{"formula": "Cu3N (cubic, calculated (X-ray) density)", "source": "experimental", "density [g/cm³]": 6.12}